Values from experiment

According to lab measurements, Al (isothermal modulus, 148 K) has a pressure derivative of the bulk modulus of 4.841. In the laboratory, (Fe0.85Mn0.15)3Al2Si3O12 (Ia-3d, garnet, of the isothermal modulus, 298 K) shows a pressure derivative of the bulk modulus of 4.6.